Experimental results

When Ti0.6821Nb0.2460Ta0.0361Zr0.0358 (Im-3m, β (bcc), composition converted from wt%) is measured, the elastic constant C11 is 131 GPa.
Researchers measured Pb (298 K) and found that its elastic constant C11 is 48 GPa.
Researchers measured Tb (P63/mmc, α, hcp, adiabatic, 300 K) and found that its elastic constant C11 is 68 GPa.
Researchers measured HgTe (cubic) and found that its elastic constant C11 is 58 GPa.